formula	heat of fusion (measured) [kJ/mol]
H2O (ice)	6.02
CsO2	21
H2SeO4(H2O)	19.87
VO2 (B (high-temperature))	56.9
NaClO3 (cubic)	22.1
Al	10.46
Mg (hcp)	8.79
Ag (fcc)	11.34
H2O (ice)	5.94
In (body-centred tetragonal)	3.27
WOF4 (monoclinic)	5
Mg3(PO4)2 (monoclinic)	120.67
CaCl2(H2O)6 (incongruent melting)	37.2
LiCl	19.9
Na2Si2O5	35.4
Zn	7.35
Na2O2	24.5
KBF4	17.7
Ti3O5	138.07
B	50
Ir	41
B (enthalpy term of linear free energy of melting)	50.2
NaOH	6.6
Fe5Ge3	147